Values from experiment

- KH2PO4 (at 633 nm, tetragonal (-42m), r41): Pockels coefficient (experimental) 8 pm/V
- LiTaO3 (at 632.8 nm, 3m, r13, unclamped, near-stoichiometric Li/Ta=0.992): Pockels coefficient (experimental) 9.2 pm/V
- ZnS (cubic, r41): Pockels coefficient (experimental) 2 pm/V
- CuBr (r41): Pockels coefficient (experimental) -2.5 pm/V
- Ba2NaNb5O15 (at 633 nm, orthorhombic, r23, at 90 MHz): Pockels coefficient (experimental) 6.1 pm/V
- Sr0.6Ba0.4Nb2O6 (r33, approximate typical value): Pockels coefficient (experimental) 280 pm/V
- CdGa2S4 (at 500 nm, r13): Pockels coefficient (experimental) 0.37 pm/V
- BaTiO3 (tetragonal, r51 = r42, unclamped): Pockels coefficient (experimental) 1640 pm/V
- LiNbO3 (R3c, r51, unclamped, congruent composition): Pockels coefficient (experimental) 32.6 pm/V
- LiNbO3 (at 633 nm, r22 unclamped, absolute value, congruent, doped 2.5 mol% ZrO2, 298 K): Pockels coefficient (experimental) 6 pm/V
- LiNbO3 (r51, clamped, 298 K): Pockels coefficient (experimental) 28 pm/V
- CdS (at 3390 nm, hexagonal, point group 6mm, r13): Pockels coefficient (experimental) 3.5 pm/V
- LiNbO3 (effective rc = r33-(n1/n3)^3 r13): Pockels coefficient (experimental) 19 pm/V
- Sr0.5Ba0.5Nb2O6 (at 633 nm, effective rc = r33-(n1/n3)^3 r13, unclamped): Pockels coefficient (experimental) 218 pm/V
- GaAs (at 1000 nm, r41, unclamped): Pockels coefficient (experimental) -1.2 pm/V
- BaTiO3 (at 550 nm, r13 = r23, low frequency, tetragonal 4mm): Pockels coefficient (experimental) 9 pm/V
- LiNbO3 (r42, clamped, 298 K): Pockels coefficient (experimental) 28 pm/V
- KTa0.62Nb0.38O3 (r13, unclamped): Pockels coefficient (experimental) -40 pm/V
- BaTiO3 (at 632.8 nm, 4mm, r51, unclamped): Pockels coefficient (experimental) 1300 pm/V
- Pb0.92La0.08(Zr0.4Ti0.6)0.98O3 (ceramic, effective linear coefficient r_c, poled): Pockels coefficient (experimental) 102 pm/V
- LiTaO3 (r33, clamped, 298 K): Pockels coefficient (experimental) 30.3 pm/V
- KNbO3 (r33, 0.06% Fe-doped): Pockels coefficient (experimental) 64 pm/V
- LiNbO3 (at 633 nm, trigonal 3m, rc = r33 - (no/ne)^3 r13, unclamped): Pockels coefficient (experimental) 21.1 pm/V
- KH2PO4 (r41, unclamped, 298 K): Pockels coefficient (experimental) 8.6 pm/V